- Al0.3Ga0.7As (lattice matched, on GaAs substrate, with GaAs, Al0.3Ga0.7As's edge is higher): size of the conduction band offset (lab-measured) 0.22 eV
- ZnO (film, sputtered ZnO, with GaN, GaN's edge is higher): size of the conduction band offset (lab-measured) 0.7 eV
- Si (polycrystal, n-type polysilicon to thermal gate oxide, with SiO2, SiO2's edge is higher): size of the conduction band offset (lab-measured) 3.2 eV
- (Al0.5Ga0.5)2O3 (film, ALD Al2O3 on PLD film, type I, with Al2O3, Al2O3's edge is higher): size of the conduction band offset (lab-measured) 0.92 eV
- Ga0.51In0.49P (ordered GaInP, with GaAs, 298 K): size of the conduction band offset (lab-measured) 0.03 eV
- GaAs (with Ga2O3): size of the conduction band offset (lab-measured) 0.9 eV
- Ga0.7Al0.3As (with GaAs, Ga0.7Al0.3As's edge is higher): size of the conduction band offset (lab-measured) 0.26 eV
- Al0.39Ga0.61As (with GaAs): size of the conduction band offset (lab-measured) 0.31 eV